Measured properties

In the laboratory, V3Si shows a superconducting temperature of 17.2 K. According to lab measurements, GaV1.95 (Pm-3n, A15) has a superconducting temperature of 5.3 K.